Values from experiment

Al2O3 (R-3c, corundum) by measurement -> melting point 2330 K
WO3 (β) by measurement -> melting point 1745 K
B4C (congruent) by measurement -> melting point 2700 K
Sn by measurement -> melting point 504.85 K